{"formula": "Mn3AlN", "source": "experimental", "magnetic order": "ferromagnetic"}
{"formula": "Fe2O3 (R-3c, hematite, easy-plane with weak ferromagnetism, 298 K)", "source": "experimental", "magnetic order": "antiferromagnetic"}
{"formula": "Eu0.95Fe4Sb12 (polycrystal, filled skutterudite)", "source": "experimental", "magnetic order": "ferrimagnetic"}
{"formula": "NdRhPb (P-62m, ZrNiAl type)", "source": "experimental", "magnetic order": "antiferromagnetic"}
{"formula": "Fe7Se8 (3c superstructure, stated above 120 K; spins rotate towards c axis below)", "source": "experimental", "magnetic order": "ferrimagnetic"}
{"formula": "CeAl (CeAl type)", "source": "experimental", "magnetic order": "antiferromagnetic"}
{"formula": "Ni2MnAl (Pm-3m, B2, conical structure, quenched)", "source": "experimental", "magnetic order": "antiferromagnetic"}
{"formula": "ZnV2O4 (spinel)", "source": "experimental", "magnetic order": "antiferromagnetic"}